NiO (ceramic, sintered, corrected to full density, 473 K) | measured | thermal conductivity 9.92 W/(m K)
Pd (Fm-3m, fcc, 273 K) | measured | thermal conductivity 75.1 W/(m K)
Cs (solid, below melting point) | measured | thermal conductivity 36.1 W/(m K)
NaCl (Fm-3m, 1000 K) | measured | thermal conductivity 1.5 W/(m K)
Fe (1073 K) | measured | thermal conductivity 33.5 W/(m K)
ThO2 (Fm-3m, thorianite, fluorite type) | measured | thermal conductivity 14.19 W/(m K)
Ag0.809In0.142Cd0.049 (873 K) | measured | thermal conductivity 90 W/(m K)
Mn (150 K) | measured | thermal conductivity 6.6 W/(m K)
Pt (Fm-3m, fcc) | measured | thermal conductivity 73.4 W/(m K)
Ti (commercial purity, about 99.5% Ti) | measured | thermal conductivity 15.24 W/(m K)
CdSe (hexagonal, point group 6mm, in the basal plane, 293 K) | measured | thermal conductivity 6.2 W/(m K)
C (diamond, natural diamond, approximate, 300 K) | measured | thermal conductivity 2000 W/(m K)